Experimental results

Experiment gives La (293 K) a thermal conductivity of 13.816 W/(m K).
Experiments find that Nb4AlC3 (lattice part, 300 K) has a thermal conductivity of 3 W/(m K).
Experiments find that Si3N4 (ceramic, hot-pressed, typical supplier value, may contain oxide additives) has a thermal conductivity of 29.3 W/(m K).
Experiment gives MgO (periclase, 400 K) a thermal conductivity of 43.1 W/(m K).
Experiment gives TiO2 (P42/mnm, rutile, mean of a and c axis directions) a thermal conductivity of 8 W/(m K).
Experiments find that B4C (ceramic, pressed and sintered, 300 K) has a thermal conductivity of 28 W/(m K).
Experiment gives Zr0.9Y0.2O2.1 (cubic, ZrO2-10 mol% Y2O3) a thermal conductivity of 2.56 W/(m K).
Experiments find that Ag (99.999%, annealed, 300 K) has a thermal conductivity of 400 W/(m K).
Experiment gives P (amorphous, white, 300 K) a thermal conductivity of 0.24 W/(m K).
Experiment gives Zr (polycrystal, 973.2 K) a thermal conductivity of 23 W/(m K).
Experiments find that Si (100 K) has a thermal conductivity of 900 W/(m K).
Experiments find that Si (film, mixed 28Si/30Si isotope alloy, annealed multilayer) has a thermal conductivity of 51 W/(m K).
Experiments find that CaF2 (cubic, 300 K) has a thermal conductivity of 9.7 W/(m K).
Experiment gives Cu (polycrystal, wrought, commercial-purity C11000) a thermal conductivity of 380 W/(m K).
Experiments find that B (R-3m, β-rhombohedral, 298 K) has a thermal conductivity of 27.4 W/(m K).
Experiment gives Zr (α, hcp, 298 K) a thermal conductivity of 22 W/(m K).
Experiment gives Al (99% pure, 373 K) a thermal conductivity of 205 W/(m K).
Experiments find that BN (hexagonal, pyrolytic, along a) has a thermal conductivity of 84 W/(m K).
Experiments find that LuCo4Sb12 (filled skutterudite, approximate, preliminary result, metastable phase from annealed multilayers, 300 K) has a thermal conductivity of 1.4 W/(m K).
Experiments find that SiO2 (quartz, in the basal plane, 422 K) has a thermal conductivity of 3.98 W/(m K).
Experiment gives (Dy0.2Ho0.2Er0.2Y0.2Yb0.2)3NbO7 (ceramic, defect fluorite, 298 K) a thermal conductivity of 0.724 W/(m K).
Experiment gives FeSi2 (298 K) a thermal conductivity of 11.7 W/(m K).
Experiments find that NaCl (halite, mineral cement in sandstone, 373 K) has a thermal conductivity of 4.85 W/(m K).
Experiment gives Be (polycrystal, grade O-30H, 107 K) a thermal conductivity of 365 W/(m K).